Measured properties

Experiment gives Si (nitrogen ambient anneal, dislocated silicon, for C, 1173 K) a diffusion coefficient of 3e-14 cm²/s.
Experiments find that NiS (self-diffusion, metal-deficient Ni1-yS, for Ni, 1073 K) has a diffusion coefficient of 1.4e-08 cm²/s.
Experiment gives Ag2Se (polycrystal, polycrystalline, from resistance change, for Cu, 298 K) a diffusion coefficient of 4.7e-08 cm²/s.
Experiments find that NiS (self-diffusion of metal, for Ni, 1073 K) has a diffusion coefficient of 1.4e-08 cm²/s.
Experiment gives GaAs (for Zn, 1173 K) a diffusion coefficient of 2.2e-14 cm²/s.
Experiments find that CoO (tracer self-diffusion, in 1 atm O2, for Co, 1273 K) has a diffusion coefficient of 2.55e-09 cm²/s.
Experiments find that Au0.0748Cu0.9252 (polycrystal, for Au, 1133 K) has a diffusion coefficient of 2.4e-10 cm²/s.
Experiment gives Si (effective value, highly dislocated (plastically deformed) Si, for Au, 1374 K) a diffusion coefficient of 2.5e-07 cm²/s.
Experiment gives GaAs (film, VPE layer during growth, for Cr, 1028 K) a diffusion coefficient of 3e-13 cm²/s.
Experiment gives La2Ni0.8Co0.2O4 (K2NiF4 type, tracer self-diffusion, oxygen-hyperstoichiometric (O4+delta), for O, 1073 K) a diffusion coefficient of 6.3e-08 cm²/s.
Experiment gives Fe (Fm-3m, austenite, chemical diffusion at 0.5 wt% C, for C, 1273 K) a diffusion coefficient of 3e-07 cm²/s.
Experiments find that Fe (Im-3m, α (bcc), for Fe, 1043 K) has a diffusion coefficient of 1.04e-12 cm²/s.
Experiments find that Li0.532Ga0.468 (β, 53.2 at.% Li, for Li, 298 K) has a diffusion coefficient of 1.2e-07 cm²/s.
Experiment gives La0.6Ca0.4Co0.8Fe0.2O3 (tracer, oxygen-deficient (3-delta), pO2 70 kPa, for O, 1073 K) a diffusion coefficient of 1e-07 cm²/s.
Experiment gives Al (at melting point, for Cu, 933 K) a diffusion coefficient of 1.95e-08 cm²/s.
Experiments find that Bi2Ga4O9 (Pbam, powder, 18O tracer, mean crystal radius 137 nm, for O, 1073 K) has a diffusion coefficient of 4.8e-17 cm²/s.